Reported measurements

formula, source, saturation magnetisation [T]
"Fe2O3 (powder, γ, single-domain recording particles)", measured, 0.5
"SrFe12O19 (M-ferrite, 298 K)", measured, 0.478
"MgFe2O4 (Fd-3m, spinel, 293 K)", measured, 0.151
Mn5Ge3, measured, 1.24
"Y1.5Eu0.75Gd0.75Fe4.4Al0.5Ga0.1O12 (film, garnet, epitaxial film, 298 K)", measured, 0.0327
"BiFeO3 (film, weak ferromagnetism of thin film, fields up to 10 kOe, 298 K)", measured, 0.03213
Ni0.31Zn0.69Fe2O4, measured, 0.4
"CuFe2O4 (inverse spinel, 298 K)", measured, 0.2
LiFe5O8, measured, 0.358
"Ni80Fe20 (Fm-3m, fcc, 0 K)", measured, 1.17
"Y1.0Gd1.0Er1.0Fe4.5Al0.1Ga0.4O12 (film, garnet, LPE film on {111} garnet substrate, 298 K)", measured, 0.0194
CrBr3, measured, 0.339
Co, measured, 1.9
"Fe (polycrystal, remelted electrolytic or sintered carbonyl iron)", measured, 2.163
Fe64Ni36, measured, 1.3
"Fe0.937Si0.063 (grain-oriented, 3.25 wt% Si)", measured, 2.02